Measurements on Ti2NiH2.09 (Fd-3m, E93, for H, 420 to 523 K) yield an activation energy of diffusion of 345 meV.
Measurements on Nb (low-temperature regime, below the kink near 250 K, for H) yield an activation energy of diffusion of 37 meV.
Measurements on LaNi4.5Al0.5H4.8 (for H) yield an activation energy of diffusion of 170 meV.
By experiment, one obtains for LaNi5H6 (for H) an activation energy of diffusion of 370 meV.
Measurements on Ti64Co16Fe16H93.4 (Fd-3m, E93, for H, 210 to 290 K) yield an activation energy of diffusion of 363 meV.
By experiment, one obtains for Cu (dilute concentration, for H) an activation energy of diffusion of 403 meV.
By experiment, one obtains for Pd0.43Cu0.57 (bcc, for H) an activation energy of diffusion of 35 meV.
Measurements on Ti2FeO0.3H2.44 (Fd-3m, E93, for H, 200 to 290 K) yield an activation energy of diffusion of 161 meV.
By experiment, one obtains for LaNi4AlH4.33 (for H) an activation energy of diffusion of 420 meV.
Measurements on Ta (Im-3m, bcc, dilute H, above 270 K, for H) yield an activation energy of diffusion of 140 meV.
By experiment, one obtains for LaNi4.3Al0.7H4.64 (for H) an activation energy of diffusion of 340 meV.
Measurements on Ni (Fm-3m, fcc, for H) yield an activation energy of diffusion of 409 meV.